In the laboratory, C (Fd-3m, film, diamond, boron-doped, (100)-oriented CVD film, 298 K) shows a hole mobility of 350 cm²/(V s). In the laboratory, InSb (cubic, 300 K) shows a hole mobility of 750 cm²/(V s).